Measured properties

Measurements on Bi2S3 (orthorhombic) yield a unit cell of a = 11.11 Å, b = 11.25 Å, c = 3.97 Å.
By experiment, one obtains for ZrC0.80 (Fm-3m, NaCl type, 83 K) a unit cell of a = 4.696 Å.
By experiment, one obtains for (Ca8.40Sr1.61)(AsO4)2.58(PO4)3.42F0.69(OH)1.31 (apatite, monoclinic, unique axis c) a unit cell of a = 9.594 Å, b = 9.597 Å, c = 6.975 Å.
By experiment, one obtains for CuTi2 (face-centred tetragonal) a unit cell of a = 4.164 Å, c = 3.611 Å.
Measurements on SrS (Fm-3m, rock salt) yield a unit cell of a = 6.019 Å.
By experiment, one obtains for Nb2AlC (MAX phase) a unit cell of a = 3.1 Å, c = 13.8 Å.
Measurements on Pb3Bi2S6 (lillianite) yield a unit cell of a = 13.54 Å, b = 20.64 Å, c = 4.11 Å.
Measurements on CsMnF3 (Pm-3m, 3C perovskite) yield a unit cell of a = 4.328 Å.
By experiment, one obtains for SiO2 (coesite, monoclinic setting with c unique, γ = 120°) a unit cell of a = 7.17 Å, b = 7.17 Å, c = 12.38 Å.
By experiment, one obtains for Ta3MnAl2C (Fd-3m, eta (filled Ti2Ni type)) a unit cell of a = 11.61 Å.
Measurements on Cs0.95K0.05Cl (Pm-3m, CsCl type, 298 K) yield a unit cell of a = 4.1 Å.
Measurements on Mg2MnO4 (Fd-3m) yield a unit cell of a = 8.38 Å.
Measurements on TlTa2O5F (Fd-3m, powder, pyrochlore-related, 298 K) yield a unit cell of a = 10.48 Å.
Measurements on Tl (293 K) yield a unit cell of a = 3.457 Å, c = 5.525 Å.
Measurements on TeO2 (tellurite) yield a unit cell of a = 5.5 Å, c = 5.59 Å.
By experiment, one obtains for MnO2 (P42/mnm, pyrolusite (β, rutile type)) a unit cell of a = 4.404 Å, c = 2.876 Å.